formula & method & transverse speed of sound [m/s] \\
\hline
BaSnO3 (ceramic, cubic, about 95% dense) & experiment & 3814 \\
Si3N4 (ceramic, hot isostatically pressed) & experiment & 6000 \\
Zn4Si2O7(OH)2(H2O) (hemimorphite, single observed shear mode, near b-c plane; along = direction cosines, along [0.022,0.000,1.000], 298 K) & experiment & 2146 \\